Laboratory data

By experiment, one obtains for BaCa2Al6Si9O30(H2O)2 (at 589 nm, armenite, middle principal value) a refractive index of 1.559.
Measurements on Al(UO2)2(PO4)2(OH)(H2O)8 (at 589 nm, threadgoldite, greatest principal value) yield a refractive index of 1.583.